Reported measurements

- Yb3Fe5O12 (Ia-3d, garnet, along [100], 298 K): saturation magnetostriction (experimental) 1.4 10⁻⁶
- Ni0.5Zn0.5Fe2O4 (polycrystal, spinel): saturation magnetostriction (experimental) -11 10⁻⁶
- NiFe2O4 (spinel, approximate value, along [100]): saturation magnetostriction (experimental) -50 10⁻⁶
- Fe0.512Ni0.488 (along [100]): saturation magnetostriction (experimental) 8 10⁻⁶
- Fe0.209Co0.791 (polycrystal, at 900 Oe): saturation magnetostriction (experimental) 32 10⁻⁶
- Fe3O4 (magnetite, 298 K): saturation magnetostriction (experimental) 40 10⁻⁶
- CoFe2O4 (Fd-3m, ceramic, spinel, after magnetic field annealing): saturation magnetostriction (experimental) -252 10⁻⁶
- Fe (polycrystal, electrolytic iron): saturation magnetostriction (experimental) -9 10⁻⁶
- Fe (derived from difference between saturation and remanence, along [100]): saturation magnetostriction (experimental) 25.5 10⁻⁶
- Ni96.4Co0.5Sn3.0 (polycrystal, 90 K): saturation magnetostriction (experimental) -29 10⁻⁶
- Ni95Co5: saturation magnetostriction (experimental) -35 10⁻⁶
- Fe80B16Zr4 (amorphous): saturation magnetostriction (experimental) 27 10⁻⁶
- Mn1.05Fe1.95O4 (saturation, along [111], 293 K): saturation magnetostriction (experimental) 4 10⁻⁶
- MnFe2O4 (polycrystal, non-oriented polycrystal, 298 K): saturation magnetostriction (experimental) -5 10⁻⁶
- MnFe2O4 (typical value): saturation magnetostriction (experimental) -5 10⁻⁶
- Ni0.745Fe0.255 (furnace cooled, more nearly disordered, along [100], 298 K): saturation magnetostriction (experimental) 16.2 10⁻⁶
- Gd3Fe5O12 (Ia-3d, garnet, along [111], 78 K): saturation magnetostriction (experimental) -5.1 10⁻⁶
- CoFe2O4 (along [100]): saturation magnetostriction (experimental) -250 10⁻⁶
- Ni0.955Co0.045 (composition printed as Ni-4.5% Co): saturation magnetostriction (experimental) -33 10⁻⁶
- Ni (fcc, along [111], 298 K): saturation magnetostriction (experimental) -29 10⁻⁶
- Fe83Ga17 (Im-3m, polycrystal, A2 (bcc), as-cast, strain parallel to field, at 399 kA/m, 298 K): saturation magnetostriction (experimental) 49 10⁻⁶
- Fe (along [111], 298 K): saturation magnetostriction (experimental) -20.7 10⁻⁶
- Co0.8Fe2.2O4 (spinel, along [111], 293 K): saturation magnetostriction (experimental) 120 10⁻⁶
- Fe4N (Pm-3m, E2_1 cubic): saturation magnetostriction (experimental) -100 10⁻⁶